Researchers measured SiO2 (quartz, microhardness) and found that its Vickers hardness is 11 GPa.
Researchers measured Cu3Al2 (δ, load-independent hardness, corrected for indentation size effect) and found that its Vickers hardness is 6.2 GPa.
When SiO2 (P42/mnm, stishovite) is measured, the Vickers hardness is 33 GPa.
Researchers measured SiC (ceramic, load 9.8 N, hot-pressed with 1 vol% Y2O3, about 96% dense) and found that its Vickers hardness is 20 GPa.
When Si3N4 is measured, the Vickers hardness is 17 GPa.
Researchers measured Pb0.503Si0.497O1.497 (amorphous, quenched PbO-SiO2 glass, 20 g load) and found that its Vickers hardness is 2.1 GPa.
When SiO2 (quartz) is measured, the Vickers hardness is 15 GPa.
When CaTiO3 (polycrystal) is measured, the Vickers hardness is 9.1 GPa.